Values from experiment

As measured, Ti (298 K) is found to have a cohesive energy of 473 kJ/mol.
Ir (enthalpy of formation of monatomic gas at 298 K, 298 K) was studied experimentally, and its cohesive energy equals 669.5 kJ/mol.
As measured, Al (heat of sublimation) is found to have a cohesive energy of 326 kJ/mol.
As measured, Cr (enthalpy of atomization at 298 K, from standard state, 298 K) is found to have a cohesive energy of 398 kJ/mol.
Si (standard atomisation enthalpy at 298 K, 298 K) was studied experimentally, and its cohesive energy equals 456 kJ/mol.
SnCl2 (atomisation enthalpy at 298 K, 298 K) was studied experimentally, and its cohesive energy equals 870.6 kJ/mol.
As measured, Sb (rhombohedral, standard enthalpy of atomisation, 298 K) is found to have a cohesive energy of 262.3 kJ/mol.
C (Fd-3m, diamond) was studied experimentally, and its cohesive energy equals 713 kJ/mol.
As measured, Cs (0 K) is found to have a cohesive energy of 78 kJ/mol.
As measured, Cr (enthalpy of atomisation at 298.15 K, 298.15 K) is found to have a cohesive energy of 396.6 kJ/mol.
As measured, Ti (hcp, standard enthalpy of atomisation, 298 K) is found to have a cohesive energy of 470 kJ/mol.
Co (atomisation enthalpy at 298 K, 298 K) was studied experimentally, and its cohesive energy equals 425.1 kJ/mol.
In (standard enthalpy of atomization at 298 K, 298 K) was studied experimentally, and its cohesive energy equals 243 kJ/mol.
Ta (atomisation enthalpy at 298 K, 298 K) was studied experimentally, and its cohesive energy equals 782 kJ/mol.
Mo (enthalpy of formation of the gas at 298 K, 298 K) was studied experimentally, and its cohesive energy equals 658.1 kJ/mol.
As measured, Nb (standard enthalpy of atomisation at 298.15 K, 298 K) is found to have a cohesive energy of 725.9 kJ/mol.
Xe (solid, 0 K) was studied experimentally, and its cohesive energy equals 15.9 kJ/mol.
As measured, Li (enthalpy of atomization at room temperature, 298 K) is found to have a cohesive energy of 159 kJ/mol.
Mn (enthalpy of atomization at constant pressure, rounded to 2 significant figures) was studied experimentally, and its cohesive energy equals 280 kJ/mol.
K (atomisation enthalpy at 298 K, from standard state, 298 K) was studied experimentally, and its cohesive energy equals 89.1 kJ/mol.
As measured, Cr (atomization enthalpy of standard state, 298 K) is found to have a cohesive energy of 398 kJ/mol.
As measured, Te (0 K) is found to have a cohesive energy of 197 kJ/mol.
Rb (standard atomisation enthalpy) was studied experimentally, and its cohesive energy equals 81 kJ/mol.
As measured, Fe (heat of sublimation at 25 C, 298 K) is found to have a cohesive energy of 416 kJ/mol.